Experimental results

Q: What density has been measured for NaCa2Al5Si5O20(H2O)6 (thomsonite)?
A: 2.3 g/cm³.

Q: What density has been measured for PdHg (P4/mmm, potarite, calculated from X-ray cell)?
A: 15.03 g/cm³.

Task: give the experimental result for W18O49 (whiskers).
Answer: density 7.7 g/cm³

Q: What density has been measured for Cu1.77S (digenite, deformed fluorite, cubic, S-rich side, 298 K)?
A: 5.602 g/cm³.

Q: What density has been measured for SiC (α, moissanite)?
A: 3.22 g/cm³.

Q: What density has been measured for TlBr (Pm-3m, CsCl type)?
A: 7.5 g/cm³.

Task: give the experimental result for Pt0.798Ir0.202 (20% Ir, taken as weight percent).
Answer: density 21.7 g/cm³

Task: give the experimental result for Lu2SiO5 (C2/c, monoclinic C2/c).
Answer: density 7.4 g/cm³

Q: What density has been measured for Ca3SiO5?
A: 3.13 g/cm³.

Q: What density has been measured for Y2O3 (207 K)?
A: 5.055 g/cm³.

Q: What density has been measured for Cu3YTe3 (P-3, trigonal)?
A: 6.4 g/cm³.

Q: What density has been measured for Sr4OCl6 (hexagonal, directly measured density)?
A: 3.44 g/cm³.

Task: give the experimental result for B4C (99% 10B enriched).
Answer: density 2.38 g/cm³

Q: What density has been measured for Pu2O3 (β (A), La2O3 type hexagonal)?
A: 11.47 g/cm³.

Q: What density has been measured for LuAlO3 (Ce-activated, 298 K)?
A: 8.4 g/cm³.

Q: What density has been measured for Na0.4Ca0.6Al1.6Si2.4O8 (labradorite, specific gravity)?
A: 2.7 g/cm³.